compound, source, refractive index
"GaSb (zincblende, 298 K)", experimental, 3.8
"Na3Li3Al2F12 (Ia-3d, at 589 nm, cryolithionite)", experimental, 1.3
"SrSO4 (at 589 nm, celestine, greatest principal value, 218 K)", experimental, 1.6
"ZrO2 (film, at 550 nm, substrate 30 C, packing density 0.67)", experimental, 2
"As2O3 (monoclinic, middle principal value)", experimental, 1.9
"Nd0.1Gd0.9Al3(BO3)4 (at 589.3 nm, along c)", experimental, 1.7
"Fe2TeO6(H2O)3 (at 589 nm, cuzticite, along c)", experimental, 2
"CaU2Si6O19(H2O)5 (at 589 nm, haiweeite, middle principal value)", experimental, 1.6
"CaF2 (Fm-3m, at 404.66 nm, fluorite, synthetic crystal)", experimental, 1.4
BeO (at 589 nm), experimental, 1.7
"CaCO3 (average over directions, 293 K)", experimental, 1.6
"Gd2SiO5 (P21/c, at 430 nm, Ce-doped)", experimental, 1.9
HIO3 (at 589 nm), experimental, 1.9
Cr (at 563.5 nm), experimental, 3.2
"Rb2Mn(SO4)2(H2O)6 (at 670.8 nm, greatest principal value, 298 K)", experimental, 1.5
"MgSiO3 (Pbca, at 589 nm, enstatite (orthorhombic), greatest principal value)", experimental, 1.7
Mg (at 633 nm), experimental, 0.38
"Ca2Mn3(PO4)3O2(H2O)3 (P21/c, at 589 nm, pararobertsite, greatest principal value)", experimental, 1.8
"Au (at 403.8 nm, 298 K)", experimental, 1.6
KI (at 488 nm), experimental, 1.7
"Mn(UO2)2(PO4)2(H2O)8 (P21/c, at 589 nm, lehnerite, least principal value)", experimental, 1.6
"Cu2O (Pn-3m, cuprite, mean visible light, rounded)", experimental, 2.9
"HgS (P3121, at 589 nm, cinnabar, in the basal plane)", experimental, 2.9
"Li2BeSiO4 (Pc, at 589 nm, liberite, least principal value)", experimental, 1.6